nickel monoaluminide
Forbidden gap: 0 eV

nickel(II) niobate (NiNb2O6)
Forbidden gap: 2.2 eV